Consider Bi3TiNbO9, which has a bandgap of around 3.1 eV. What is the bandgap of Nb3Ag? It has none, as it is a metal.